Experimental results

In the laboratory, Bi1.625Pb0.375Sr2Ca2Cu3O10 (ceramic, 2223, zero resistance, nominal composition, minor 2212 and 2201 phases) shows a superconducting temperature of 100 K.